Experimental results

Measurements on W (bcc, for C) yield an activation energy of diffusion of 169 kJ/mol.

By experiment, one obtains for Cu (dilute, for Si) an activation energy of diffusion of 171 kJ/mol.

By experiment, one obtains for Ni (polycrystal, for Cu, 1080 to 1613 K) an activation energy of diffusion of 255 kJ/mol.

By experiment, one obtains for Zn (P63/mmc, hcp, for Zn, 513 to 691 K) an activation energy of diffusion of 91.6 kJ/mol.

By experiment, one obtains for Eu (polycrystal, for Eu, 771 to 1072 K) an activation energy of diffusion of 144.4 kJ/mol.

By experiment, one obtains for Au (polycrystal, for Ni, 973 to 1323 K) an activation energy of diffusion of 188.4 kJ/mol.

Measurements on Sc (polycrystal, for C, 1273 to 1573 K) yield an activation energy of diffusion of 205 kJ/mol.

Measurements on Pu (γ, for Pu, 492 to 593 K) yield an activation energy of diffusion of 118 kJ/mol.

By experiment, one obtains for Fe (Im-3m, polycrystal, α, paramagnetic, for Mn, 1073 to 1173 K) an activation energy of diffusion of 219.8 kJ/mol.

Measurements on Li (polycrystal, for Na, 325 to 449 K) yield an activation energy of diffusion of 52.8 kJ/mol.

Measurements on Sn (for Hg, in the basal plane, 447 to 499 K) yield an activation energy of diffusion of 112.2 kJ/mol.

By experiment, one obtains for Na (for Na) an activation energy of diffusion of 42 kJ/mol.

Measurements on Fe0.8025Cr0.1975 (polycrystal, α, paramagnetic, for Fe, 963 to 1098 K) yield an activation energy of diffusion of 208.1 kJ/mol.

By experiment, one obtains for Th (polycrystal, β, for Zr, 1773 to 1873 K) an activation energy of diffusion of 384 kJ/mol.

By experiment, one obtains for Pt (for Pt) an activation energy of diffusion of 278.4 kJ/mol.

Measurements on ZnS (F-43m, sphalerite, for S) yield an activation energy of diffusion of 304 kJ/mol.

Measurements on Pu (polycrystal, ε, for Au, 788 to 887 K) yield an activation energy of diffusion of 43.1 kJ/mol.

By experiment, one obtains for Co (for Ni, 1465 to 1570 K) an activation energy of diffusion of 252 kJ/mol.

Measurements on C (covalent carbon, for C) yield an activation energy of diffusion of 683 kJ/mol.

By experiment, one obtains for Fe0.9136Si0.0864 (polycrystal, for Fe, 1073 to 1373 K) an activation energy of diffusion of 236 kJ/mol.

Measurements on Si (for H, 1363 to 1473 K) yield an activation energy of diffusion of 46 kJ/mol.

Measurements on Ca2MgSi2O7 (akermanite, tracer, in N2, for Ba, along c, 1373 to 1573 K) yield an activation energy of diffusion of 290 kJ/mol.

By experiment, one obtains for Fe (Im-3m, bcc, fully ordered ferromagnetic state, extrapolated to 0 K, for Fe) an activation energy of diffusion of 280.7 kJ/mol.

Measurements on Si (Fd-3m, diamond cubic, lattice self-diffusion, for Si) yield an activation energy of diffusion of 496 kJ/mol.

Measurements on Fe (α (bcc), for Fe, 1067 to 1168 K) yield an activation energy of diffusion of 281.6 kJ/mol.

Measurements on Zr0.9946Sn0.0054 (for Sn, 1273 to 1523 K) yield an activation energy of diffusion of 180 kJ/mol.

Measurements on Ni (for Ag, 1123 to 1323 K) yield an activation energy of diffusion of 282.2 kJ/mol.

Measurements on Zr (polycrystal, for Fe, 1218 to 1518 K) yield an activation energy of diffusion of 117.1 kJ/mol.

By experiment, one obtains for Pr (polycrystal, β, for Au, 1075 to 1185 K) an activation energy of diffusion of 84.2 kJ/mol.

By experiment, one obtains for Y (for Y, in the basal plane, 1173 to 1573 K) an activation energy of diffusion of 280.9 kJ/mol.

By experiment, one obtains for Cu (approximate value, high purity, for Cu) an activation energy of diffusion of 200 kJ/mol.

By experiment, one obtains for Ca2MgSi2O7 (akermanite, for O, in the basal plane, 1073 to 1576 K) an activation energy of diffusion of 278 kJ/mol.